In (bct, 371 K) | measured | elastic constant C33 42.9 GPa